Ba0.6Sr0.4TiO3's bandgap is 3.1 eV. The bandgap in La₅Ti₂CuS₅O₇ amounts to 1.9 eV.